Values from experiment

Experiments find that Co0.75Ni0.25O (at 100 MHz, strong dispersion below, 300 K) has a static permittivity of 15.3.

Experiments find that ZrSiO4 (ceramic, zircon, at 1 MHz) has a static permittivity of 7.8.

Experiments find that Sr0.5Ba0.5Nb2O6 (constant strain (clamped), along c) has a static permittivity of 286.

Experiment gives Ba0.25Sr0.75Nb2O6 (clamped, at 15 MHz, along c) a static permittivity of 3400.

Experiments find that HfO2 (film, approximate value, gate dielectric) has a static permittivity of 20.

Experiment gives MnO (at 1 MHz and 27.3 MHz, 298 K) a static permittivity of 18.

Experiment gives Al2O3 (film, at 1 MHz, sol-gel, annealed at 750 C) a static permittivity of 7.4.

Experiment gives ZnO a static permittivity of 8.84.